Values from experiment

[experimental] Pb(Mg0.24Nb0.48Ti0.28)O3 (perovskite, 3m, [111]-poled, single-domain, 298 K): piezoelectric coefficient d32 = -43 pC/N